formula	unit cell (measured)
Fe(SO4)(OH)(H2O)5 (R-3, fibroferrite, natural mineral)	a = 24.2 Å, c = 7.65 Å
Gd2Zr2O7	a = 10.52 Å
NdGaO3 (orthorhombic)	a = 5.43 Å, b = 5.5 Å, c = 7.71 Å
La9.67Si5.5Mg0.5O26 (P63, powder, apatite)	a = 9.73 Å, c = 7.22 Å
ZnP2 (P43212, tetragonal)	a = 5.08 Å, c = 18.59 Å
AcF3 (LaF3 type)	a = 7.41 Å, c = 7.55 Å
VTe2 (P-3m1, CdI2 type)	a = 3.69 Å, c = 6.41 Å
MnGaGe (P4/nmm, Cu2Sb type)	a = 3.96 Å, c = 5.89 Å